Measured properties

formula	defect level above the valence band (lab-measured) [eV]
GaP (single acceptor (0/-), for Co)	0.41
SiC (P63mc, film, 4H, Fe2 level, hole trap, p-type epilayer, for Fe)	1.46
GaAs (acceptor, for Mg)	0.029
Si (acceptor, Zn- level (first of two), for Zn)	0.31
GaAs (deep center associated with Cu impurity, for Cu)	0.45
InP (acceptor, for C)	0.041
Si (+/0 transition, 3 MeV proton irradiated, for interstitial carbon-interstitial oxygen pair)	0.349
GaAs (double donor, midgap donor level, for As antisite on Ga)	0.75
ZnSe (acceptor, Ni2+ to Ni+ optical ionization, for Ni, 5 K)	1.838
Si (metastable defect with two configurations, for substitutional boron-vacancy pair)	0.31
C (diamond, acceptor, isolated substitutional boron, for B)	0.37
Si (acceptor (0/-), for Au)	0.57
Si (donor, for Fe-Ga pair)	0.2
GaAs (acceptor, for Mn)	0.114
Si (Fd-3m, diamond, acceptor, for Zn)	0.32
Ge (acceptor, substitutional, ionization energy, for In)	0.011
Ag2In2SiSe6 (acceptor, from extrinsic photoconductivity maximum, for cation vacancy)	0.55
InP (film, deep acceptor, Rh2+/Rh3+ tentative, thermal hole emission activation energy at field 5x10^4 V/cm, p-type, for Rh)	0.73
SiC (P63mc, 4H, acceptor, shallow level, for B)	0.35
GaP (A-centre, Cu-diffused p-type Mg-doped, for Cu)	0.5
Ge (donor, +/0 transition, substitutional, for Ag)	0.035
ZnSe (acceptor, on Se site, second of two levels, for Sb)	1.3
GaP (acceptor, for Ge)	0.265
InP (donor, isolated substitutional, for Cr)	0.56